Reported measurements

formula, source, activation energy of diffusion [eV]
"Cu (for D, 720 to 1200 K)", lab-measured, 0.382
"Cu (fcc, for Cu, 600 to 1000 K)", lab-measured, 2.19
"AgCl (Fm-3m, NaCl type, for Cl)", lab-measured, 1.6
"NaCl (for Zn, 863 to 1073 K)", lab-measured, 1.03